| composition | density [g/cm³], measured |
|---|---|
| HgS (red, trigonal) | 8.13 |